Values from experiment

Experiments find that La2Zr2O7 (Fd-3m, pyrochlore, for Zr-O) has a bond length of 2.1 Å.
Experiments find that CuO (C2/c, for Cu-O) has a bond length of 2 Å.
Experiments find that (NH4)2SbCl5 (apical bond of square-pyramidal SbCl5, for Sb-Cl) has a bond length of 2.4 Å.
Experiments find that PuAl2 (Fd-3m, Cu2Mg type, for Pu-Pu) has a bond length of 3.4 Å.
Experiment gives TiSi2 (between adjacent layers, for Si-Si) a bond length of 2.5 Å.
Experiment gives BaFe12O19 (P63/mmc, magnetoplumbite, octahedral Fe(5)-O(5), for Fe-O) a bond length of 1.9 Å.
Experiments find that MnF2 (for Mn-F) has a bond length of 2.1 Å.
Experiment gives Cu2(OH)3I (P21/m, botallackite type, shortest Cu-OH distance, Cu(I) site, for Cu-O) a bond length of 2 Å.
Experiments find that Ta6Cl15 (terminal Cl linking clusters, for Ta-Cl) has a bond length of 2.6 Å.
Experiments find that K2CuCl4(H2O)2 (mitscherlichite, to H2O, square-planar bond, for Cu-O) has a bond length of 2 Å.
Experiment gives BaPt(CN)4(H2O)4 (metal-metal distance along chain, for Pt-Pt) a bond length of 3.3 Å.
Experiment gives U (Im-3m, γ, bcc, for U-U, 1073 K) a bond length of 3.1 Å.
Experiments find that N2H5BF4 (C2/c, to F(2) site, for B-F) has a bond length of 1.3 Å.
Experiments find that Na3HfF7 (I4/mmm, α-Na3UF7 type, for Hf-F) has a bond length of 2.3 Å.
Experiment gives Co3V2O8 (Cmce, powder, for Co-O) a bond length of 2 Å.
Experiment gives (AsCl4)(AsF6) (in AsF6 anion, for As-F) a bond length of 1.7 Å.
Experiments find that CeC2 (for C-C) has a bond length of 1.3 Å.
Experiment gives Rh17Ge22 (tI156 chimney-ladder, shortest of several distances, for Rh-Ge) a bond length of 2.4 Å.
Experiments find that Hg (solid, for Hg-Hg) has a bond length of 3 Å.
Experiments find that CaSnSiO5 (C2/c, malayaite, mean of 6 bonds, for Sn-O) has a bond length of 2 Å.
Experiment gives NbO2 (I41/a, low-temperature tetragonal (distorted rutile), Nb(1)-O(4'), for Nb-O) a bond length of 2 Å.
Experiment gives Si0.5Ge0.5 (Fd-3m, diamond, mean nearest-neighbour distance, 1:1 solid solution) a bond length of 2.4 Å.
Experiments find that GeO2 (P42/mnm, rutile, two axial bonds, for Ge-O) has a bond length of 1.9 Å.
Experiments find that FeSi2 (Cmce, β, OsSi2 type, for Fe-Si, 298 K) has a bond length of 2.3 Å.
Experiments find that K (for K-K) has a bond length of 4.6 Å.
Experiments find that GdFeO3 (Pnma, powder, orthorhombic perovskite, Pbnm setting, shortest Fe-O, to O(1), for Fe-O) has a bond length of 2 Å.
Experiment gives NiO (Fm-3m, NaCl type, nearest cation-cation distance, for Ni-Ni) a bond length of 3 Å.
Experiment gives MnP4 (C2/c, monoclinic, eight-layer stacking variant, average, for Mn-P) a bond length of 2.3 Å.
Experiments find that SrSe (Fm-3m, rock-salt, for Sr-Se) has a bond length of 3.1 Å.
Experiments find that In3.33Mo15Se19 (P63/m, shortest Mo-Mo distance, within Mo triangle, for Mo-Mo) has a bond length of 2.7 Å.
Experiment gives Er (for Er-Er, 298 K) a bond length of 3.5 Å.
Experiments find that YBa2Cu3O6.96 (Pmmm, powder, orthorhombic, Cu1-O1 chain bond, for Cu-O, 120 K) has a bond length of 1.9 Å.